Experiment gives CdTe (cubic, melt-grown in Cd atmosphere) an electron mobility of 600 cm²/(V s). Experiments find that GaP (F-43m, zincblende, 300 K) has an electron mobility of 120 cm²/(V s). Experiments find that Bi2S3 (orthorhombic) has an electron mobility of 200 cm²/(V s). Experiment gives In2O3 (film, 2.1e+19 carriers per cm³, nanocrystalline film annealed in H2/N2, grain-boundary scattering, Hall) an electron mobility of 5.2 cm²/(V s). Experiment gives GaP (291 K) an electron mobility of 80 cm²/(V s). Experiment gives ZnO (film, 6.7e+16 carriers per cm³, n-type, epitaxial, grown O-rich, Hall, 298 K) an electron mobility of 194 cm²/(V s). Experiments find that Al0.3Ga0.7As (film, 3.8e+15 carriers per cm³, n-type, OMVPE epitaxial layer, Hall, 300 K) has an electron mobility of 2400 cm²/(V s). Experiment gives BaSnO3 (film, La-doped, epitaxial, pulsed layer deposition) an electron mobility of 70 cm²/(V s). Experiment gives Ge (diamond, 300 K) an electron mobility of 4000 cm²/(V s). Experiments find that Si (low field, without impurity scattering, 300 K) has an electron mobility of 1450 cm²/(V s). Experiment gives WSe2 an electron mobility of 100 cm²/(V s). Experiment gives GaSb (F-43m, zincblende, typical moderately doped material, 300 K) an electron mobility of 4600 cm²/(V s). Experiment gives Si (approximate value) an electron mobility of 1400 cm²/(V s). Experiments find that ZnO (film, 8.9e+20 carriers per cm³, Al-doped, co-sputtered, H2 annealed at 270 C) has an electron mobility of 9.7 cm²/(V s). Experiment gives Ge (typical value, depends on purity, 298 K) an electron mobility of 3800 cm²/(V s). Experiment gives GaAs (film, 1.9e+15 carriers per cm³, n-type, Ge-doped epitaxial layer, 300 K) an electron mobility of 6640 cm²/(V s).